Measured properties

CuIn0.6Ga0.4Se2 (film, sputtered, no Na added) by measurement -> unit cell a = 5.715 Å, c = 11.385 Å
NbB2 (hexagonal) by measurement -> unit cell a = 3.096 Å
MgSiO3 (bridgmanite) by measurement -> unit cell a = 4.78 Å, b = 4.926 Å, c = 6.897 Å
K2Sn2S5 (monoclinic) by measurement -> unit cell c = 11.539 Å
S (β) by measurement -> unit cell a = 10.92 Å, b = 10.98 Å, c = 11.04 Å
UO2(NO3)2(H2O)2 by measurement -> unit cell a = 14.124 Å, b = 8.432 Å, c = 7.028 Å
Eu1.4Ce0.6RuSr2Cu2O10 (nominal formula, oxygen deficient) by measurement -> unit cell a = 3.846 Å, c = 28.5 Å
PuMn2 (Fd-3m, MgCu2 type (C15), Pu-rich limit) by measurement -> unit cell a = 7.29 Å
AgBiS2 (high schapbachite, cubic high-temperature form) by measurement -> unit cell a = 5.64 Å
V57Nb18Si25 (Pm-3n, Cr3Si type, solid solution saturated at 800 C) by measurement -> unit cell a = 4.788 Å
YNi2 (Fd-3m, powder, Laves phase) by measurement -> unit cell a = 7.181 Å
Ca0.25Sr0.2Ba0.55Fe11.8La0.2O19 (P63/mmc, ceramic, magnetoplumbite) by measurement -> unit cell a = 5.828 Å, c = 22.744 Å
LaVO3 (pseudocubic doubled cell, Z = 8, 1023 K) by measurement -> unit cell a = 7.904 Å
NaCa2Mg5Si7AlO22F2 (fluor-edenite, monoclinic amphibole) by measurement -> unit cell a = 9.85 Å, b = 18 Å, c = 5.28 Å
O (monoclinic) by measurement -> unit cell a = 5.403 Å, b = 3.429 Å, c = 5.086 Å
Cu3Bi2S3I3 by measurement -> unit cell a = 28.056 Å, b = 4.105 Å, c = 10.58 Å